SnI2
Band gap: 2.4 eV

Tl6SeI4
Band gap: 1.86 eV